Reported measurements

When La2Fe14B (P42/mnm) is measured, the magnetic order is ferromagnetic.